{"formula": "CuErS2 (orthorhombic CuErS2 type)", "source": "experimental", "density [g/cm³]": 6}
{"formula": "B (293 K)", "source": "experimental", "density [g/cm³]": 2.33}
{"formula": "Al2(PO4)(SO4)(OH)(H2O)9 (sanjuanite)", "source": "experimental", "density [g/cm³]": 1.96}
{"formula": "Zn3Sb2", "source": "experimental", "density [g/cm³]": 6.327}
{"formula": "Zr(OH)4 (amorphous, powder)", "source": "experimental", "density [g/cm³]": 3.25}
{"formula": "Fe2SiO4 (Pnma, olivine, printed as specific gravity)", "source": "experimental", "density [g/cm³]": 4.39}
{"formula": "CuGaTe2 (I-42d, chalcopyrite)", "source": "experimental", "density [g/cm³]": 5.87}
{"formula": "Pb3CuO2(OH)2Cl2 (P21/m, chloroxiphite)", "source": "experimental", "density [g/cm³]": 6.93}
{"formula": "Ca3Fe2(SiO4)3 (andradite garnet, demantoid, specific gravity)", "source": "experimental", "density [g/cm³]": 3.83}
{"formula": "Co (293 K)", "source": "experimental", "density [g/cm³]": 8.82}
{"formula": "Zn (hcp, given as relative density)", "source": "experimental", "density [g/cm³]": 7.1}
{"formula": "KV(SO4)2(H2O)12 (cubic alum, 293 K)", "source": "experimental", "density [g/cm³]": 1.783}
{"formula": "CdF2 (298 K)", "source": "experimental", "density [g/cm³]": 6.33}
{"formula": "Na4MgV10O28(H2O)24 (P-1, huemulite, specific gravity)", "source": "experimental", "density [g/cm³]": 2.39}
{"formula": "Cu(UO2)2(PO4)2(H2O)12 (I4/mmm, torbernite, water content not fixed, 8-12 H2O per formula)", "source": "experimental", "density [g/cm³]": 3.22}
{"formula": "Ag3.2Hg2.4SiSe6 (cubic δ-phase)", "source": "experimental", "density [g/cm³]": 7.1479}
{"formula": "InN (P63mc, wurtzite)", "source": "experimental", "density [g/cm³]": 6.916}
{"formula": "Bi (initial density of shock-test samples)", "source": "experimental", "density [g/cm³]": 9.79}
{"formula": "Fe2TiO5 (Cmcm, pseudobrookite)", "source": "experimental", "density [g/cm³]": 4.4}
{"formula": "KAlSi3O8 (sanidine, printed as specific gravity)", "source": "experimental", "density [g/cm³]": 2.6}
{"formula": "Nb3B4", "source": "experimental", "density [g/cm³]": 7.277}
{"formula": "K2SO4 (printed as relative density)", "source": "experimental", "density [g/cm³]": 2.662}
{"formula": "H2O (ice I, 100 K)", "source": "experimental", "density [g/cm³]": 0.94}
{"formula": "Pb (cast from melt, 273 K)", "source": "experimental", "density [g/cm³]": 11.35}
{"formula": "NaNO3 (trigonal, 298 K)", "source": "experimental", "density [g/cm³]": 2.27}
{"formula": "Ni3Pb2S2 (rhombohedral (shandite), calculated from X-ray cell)", "source": "experimental", "density [g/cm³]": 8.87}
{"formula": "S (P21/c, β (monoclinic), from X-ray cell)", "source": "experimental", "density [g/cm³]": 1.96}
{"formula": "H2MnAl(PO4)2(OH)(H2O)6 (sinkankasite, calculated from X-ray cell)", "source": "experimental", "density [g/cm³]": 2.25}
{"formula": "Yb (α (hexagonal close-packed))", "source": "experimental", "density [g/cm³]": 6.903}
{"formula": "NaAl3(PO4)2(OH)4 (P21/c, brazilianite, calculated from X-ray cell)", "source": "experimental", "density [g/cm³]": 2.998}
{"formula": "Tl4SnS4", "source": "experimental", "density [g/cm³]": 6.9}
{"formula": "Zr(SO4)2(H2O)4 (zircosulfate, orthorhombic)", "source": "experimental", "density [g/cm³]": 2.85}